Reported measurements

composition	elastic constant C23 (measured) [GPa]
Gd2(MoO4)3 (orthorhombic, point group mm2)	27.2
Mg1.84Fe0.16SiO4 (olivine)	75.6
MgSiO3 (perovskite, orthorhombic, adiabatic, 298 K)	139
Al5SiO9.5 (mullite, 298 K)	142.3